Experimental results

In the laboratory, FeS2 (atomisation enthalpy at 298 K, 298.15 K) shows a cohesive energy of 1150 kJ/mol.
In the laboratory, W (atomization enthalpy at 25 C, 298 K) shows a cohesive energy of 849 kJ/mol.
According to lab measurements, C (graphite, standard enthalpy of atomisation, not 0 K energy) has a cohesive energy of 717 kJ/mol.
In the laboratory, Sr shows a cohesive energy of 166 kJ/mol.
In the laboratory, Ga (enthalpy of atomization) shows a cohesive energy of 289 kJ/mol.
In the laboratory, Tl (atomization enthalpy of standard state, 298 K) shows a cohesive energy of 182 kJ/mol.
In the laboratory, Sb (enthalpy of atomisation at 298 K, not 0 K, 298 K) shows a cohesive energy of 264 kJ/mol.
According to lab measurements, Al (standard sublimation enthalpy) has a cohesive energy of 326 kJ/mol.
According to lab measurements, Ce (enthalpy of atomization at 298 K, from standard state, 298 K) has a cohesive energy of 423 kJ/mol.
In the laboratory, W (enthalpy of atomisation) shows a cohesive energy of 849 kJ/mol.
In the laboratory, Ga (enthalpy of atomisation at 298 K, not 0 K, 298 K) shows a cohesive energy of 272 kJ/mol.
According to lab measurements, Ca (sublimation enthalpy at 298 K, 298 K) has a cohesive energy of 192 kJ/mol.
According to lab measurements, Au (enthalpy of atomisation) has a cohesive energy of 368 kJ/mol.
According to lab measurements, Na (standard enthalpy of atomisation) has a cohesive energy of 103 kJ/mol.
In the laboratory, Al (atomization enthalpy at 298 K, not 0 K, 298 K) shows a cohesive energy of 331 kJ/mol.
In the laboratory, Hg (solid, atomization enthalpy at 0 K, 0 K) shows a cohesive energy of 60 kJ/mol.